Laboratory data

Task: give the experimental result for (NH4)2MnF5 (three-dimensional ordering of chain compound).
Answer: Néel temperature 7.5 K

Q: What Néel temperature has been measured for Mn3ZnN?
A: 183 K.

Task: give the experimental result for ErPdSn.
Answer: Néel temperature 5.6 K

Q: What Néel temperature has been measured for Cu3Mn2Al (Fd-3m, cubic)?
A: 873 K.

Task: give the experimental result for MnSO4.
Answer: Néel temperature 11.5 K

Task: give the experimental result for Bi0.8Pb0.2Fe0.8Zr0.2O3.
Answer: Néel temperature 500 K

Task: give the experimental result for SrMnBi2 (I4/mmm, SrZnBi2 type).
Answer: Néel temperature 290 K

Q: What Néel temperature has been measured for CsMnCl3?
A: 67 K.

Q: What Néel temperature has been measured for CsCuCl3?
A: 10.4 K.

Q: What Néel temperature has been measured for TiFe2 (P63/mmc, MgZn2 type, titanium-rich side of stoichiometry)?
A: 275 K.

Q: What Néel temperature has been measured for SrFeO3?
A: 130 K.

Q: What Néel temperature has been measured for CeAs (Fm-3m, NaCl type)?
A: 8 K.

Q: What Néel temperature has been measured for TbCo2B2 (approximate)?
A: 19 K.

Q: What Néel temperature has been measured for LiCrO2 (powder)?
A: 61.2 K.

Task: give the experimental result for HoAu2 (I4/mmm).
Answer: Néel temperature 9 K

Q: What Néel temperature has been measured for Cr (Im-3m, bcc, sinusoidal spin density wave)?
A: 312 K.

Q: What Néel temperature has been measured for GdCu (Pm-3m, CsCl)?
A: 140 K.

Q: What Néel temperature has been measured for La2CuO4 (stoichiometric sample, maximum value)?
A: 317 K.

Q: What Néel temperature has been measured for DyVO4 (I41/amd)?
A: 3 K.

Q: What Néel temperature has been measured for FeOOH (β)?
A: 273 K.

Q: What Néel temperature has been measured for Mn3Ag0.5Co0.5N (Pm-3m, polycrystal, antiperovskite)?
A: 311.97 K.

Task: give the experimental result for BiCr0.6Ga0.4O3 (R3c).
Answer: Néel temperature 56 K

Task: give the experimental result for Mn3Zn0.5Ge0.5N (antiperovskite).
Answer: Néel temperature 530 K

Task: give the experimental result for Co3B7O13Cl.
Answer: Néel temperature 15 K

Task: give the experimental result for Cr0.875Re0.125.
Answer: Néel temperature 523 K

Task: give the experimental result for NiCl2(H2O)2 (upper of two transitions; second at 6.309 K).
Answer: Néel temperature 7.258 K

Q: What Néel temperature has been measured for Sr2NiMoO6?
A: 71 K.

Task: give the experimental result for Mn2O3 (Ia-3, cubic).
Answer: Néel temperature 80 K

Q: What Néel temperature has been measured for Rb2CoF4?
A: 101 K.

Q: What Néel temperature has been measured for ErP?
A: 4 K.

Q: What Néel temperature has been measured for HoFeO3 (rare-earth sublattice ordering only)?
A: 4.1 K.

Task: give the experimental result for CrS (monoclinic, NiAs-related).
Answer: Néel temperature 460 K